- La0.85Sr0.15Mn0.875Ga0.125O3 (ceramic, rhombohedral, as-sintered, oxygen excess (O3+γ)): Curie temperature (measured) 158 K